Experimental results

Al2O3 (R-3c, sapphire, along c, 293 to 773 K) | measured | linear thermal expansion coefficient 8.3 10⁻⁶/K